Some typical values of the bandgap are 1.2 eV for osmium diphosphide, 0 eV for OsV3, 1.4 eV for osmium disilicide (OsSi2), 1.3 eV for OsAsS, 0 eV for NdOs4As12, 0 eV for LaOs4Sb12, 0 eV for ThOs3B2, 0 eV for SrOs4As12, 0 eV for B2OsSc and 0 eV for Os3Th7.